Experimental results

## ZnAl2O4 (Fd-3m, gahnite)
Lab-measured results
density: 4.6 g/cm³

## FeS (P63/mmc, B8 type)
Lab-measured results
density: 4.82 g/cm³

## Ge (298 K)
Lab-measured results
density: 5.4 g/cm³

## InSb (InSb-II, tetragonal, metastable, quenched at 77 K from 26 kbar and 373 K)
Lab-measured results
density: 7.3 g/cm³

## Nb (bcc)
Lab-measured results
density: 8.7 g/cm³

## SiO2 (specific gravity)
Lab-measured results
density: 2.66 g/cm³

## Pt (thermocouple wire, >99.99% Pt, 293 K)
Lab-measured results
density: 21.4 g/cm³

## Mg2SiO4 (Pnma, α, forsterite, calculated from X-ray cell)
Lab-measured results
density: 3.225 g/cm³

## NaI (Fm-3m, NaCl type, 293 K)
Lab-measured results
density: 3.667 g/cm³

## MnO (293 K)
Lab-measured results
density: 5.43 g/cm³

## CrBr2
Lab-measured results
density: 4.36 g/cm³

## LiAlFPO4 (amblygonite)
Lab-measured results
density: 3.11 g/cm³

## Nb3B4
Lab-measured results
density: 7.277 g/cm³

## U2Si3 (η, hexagonal)
Lab-measured results
density: 9.25 g/cm³

## CaSO4 (anhydrite, whiskers)
Lab-measured results
density: 2.96 g/cm³

## Na2PtCl6(H2O)6 (293 K)
Lab-measured results
density: 2.5 g/cm³